Experimental results

composition & method & electronic permittivity \\
\hline
CdSe & experiment & 5.8 \\
CdSe (P63mc, wurtzite, along c) & experiment & 6.05 \\
RbBr (square of refractive index) & experiment & 2.34 \\
NaF (from n squared) & experiment & 1.7 \\
HgTe (1.4e+18 carriers per cm³, n-type, background value at plasma edge, zero field, 85 K) & experiment & 12.9 \\
TlCl & experiment & 5 \\
LiF (from n squared) & experiment & 1.9 \\
CaSe (Fm-3m, rock-salt) & experiment & 5.04 \\